Experimental results

In the laboratory, Mg (minimum over all directions, along 53.75 deg from c, 293 K) shows a Young's modulus of 42.86 GPa.
According to lab measurements, Cu (hard drawn, approximate value, 298 K) has a Young's modulus of 122.58 GPa.
According to lab measurements, Al2O3 (ceramic, 99.9% alumina, ivory grade) has a Young's modulus of 386 GPa.
In the laboratory, WC (P-6m2, WC type) shows a Young's modulus of 683 GPa.